Measured properties

formula, source, density [g/cm³]
"Ag (solid at melting point, 1235 K)", measured, 9.8